Experimental results

KAlSi3O8 (P-1, at 589 nm, microcline, middle principal value) by measurement -> refractive index 1.524
LiKPt(CN)4(H2O)3 (at 589 nm, middle principal value) by measurement -> refractive index 1.6278
Sb2O3 (film, at 500 nm) by measurement -> refractive index 2.1
SiO2 (amorphous, at 589 nm, natural Libyan desert glass, nearly pure silica) by measurement -> refractive index 1.46
Ge40S60 (amorphous, film, at 632.8 nm, after halogen lamp exposure) by measurement -> refractive index 2.524
Na2Mg(SO4)2(H2O)4 (at 589 nm, blödite, greatest principal value) by measurement -> refractive index 1.4869
Ag3PO4 (P-43n, at 589 nm, cubic H2_1) by measurement -> refractive index 1.975
SiO2 (amorphous, film, at 633 nm) by measurement -> refractive index 1.457